Experimental results

Experiments find that SrFe2As2 (Fe sublattice ordering, undoped parent) has a Néel temperature of 220 K. Experiment gives Ce0.2Eu0.8Al2 (antiferromagnetic order tentative) a Néel temperature of 23 K. Experiments find that KNiF3 (cubic perovskite) has a Néel temperature of 246 K. Experiment gives KMnF4 a Néel temperature of 5.5 K. Experiments find that Au2Mn has a Néel temperature of 367 K. Experiment gives Sr2YRu0.9Cu0.1O6 (approximate) a Néel temperature of 23 K. Experiments find that KFeCl3 (Pnma, orthorhombic) has a Néel temperature of 15 K. Experiments find that Co0.67Ni0.33O has a Néel temperature of 358 K. Experiment gives RbFeF3 (cubic perovskite-related) a Néel temperature of 105 K. Experiment gives CeCu2Si2 (A-type, slightly Cu-deficient; incommensurate spin-density-wave order; approximate) a Néel temperature of 0.8 K. Experiments find that Sr0.73CuO2 (polycrystal, approximate value) has a Néel temperature of 10 K. Experiments find that TbMn6Al6 (I4/mmm, ThMn12 type, rare-earth moments order) has a Néel temperature of 8 K. Experiment gives Ho2O3 a Néel temperature of 1.2 K. Experiment gives Fe2SiO4 (Pnma, fayalite) a Néel temperature of 65 K. Experiment gives DyFeO3 (orthoferrite, canted antiferromagnet, printed as Tc) a Néel temperature of 646 K. Experiment gives EuFe2As2 (I4/mmm, ThCr2Si2 type, FeAs-layer magnetic/structural transition, RRR = 15) a Néel temperature of 194 K. Experiment gives BaMnF4 a Néel temperature of 25.6 K. Experiment gives YbPd (CsCl-type at room temperature, structurally distorted below 125 K) a Néel temperature of 1.9 K. Experiments find that Fe0.65Mn0.35 (fcc, approximate value) has a Néel temperature of 440 K. Experiment gives KMnF3 (doped with dilute 57Fe) a Néel temperature of 86 K. Experiments find that CoF2 (tetragonal, rutile-related) has a Néel temperature of 38 K. Experiments find that EuFe2As2 (I4/mmm, BaAl4 type, Fe spin-density-wave transition, approximate, for Fe) has a Néel temperature of 190 K. Experiments find that Cs2MnCl4 (alpha, orthorhombic) has a Néel temperature of 0.93 K. Experiments find that GdAlO3 has a Néel temperature of 3.9 K. Experiment gives HoPO4 (I41/amd) a Néel temperature of 1.391 K. Experiments find that Mn(IO3)2 (slightly canted, weak ferromagnetic moment) has a Néel temperature of 6.5 K. Experiments find that Ru2MnSi (L21) has a Néel temperature of 313 K. Experiments find that Tb (helix to paramagnet) has a Néel temperature of 230 K. Experiments find that Cs3MnCl5 (I4/mcm, Cs3CoCl5 type) has a Néel temperature of 0.601 K. Experiments find that Na2CoGeO4 has a Néel temperature of 4 K. Experiments find that TbNi2Si2 (I4/mmm, body-centered tetragonal) has a Néel temperature of 14.6 K. Experiment gives Fe2SiO4 (Pnma, powder, fayalite, approximate) a Néel temperature of 65 K.